ZnSe(N2H4) (hexagonal) | measured | unit cell a = 16.54 Å, c = 11.14 Å
Fe4N (polycrystal, γ', polycrystalline film on Si) | measured | unit cell a = 3.796 Å